| compound | unit cell, experimental |
|---|---|
| PdO (P42/mmc, B17 type) | a = 3.04 Å |
| CaAl2Si2O8 (orthorhombic) | a = 8.22 Å, b = 8.61 Å, c = 4.84 Å |
| NaTl (Fd-3m, NaTl type) | a = 7.47 Å |
| TaSi2 (P6422, C40) | a = 4.784 Å, c = 6.57 Å |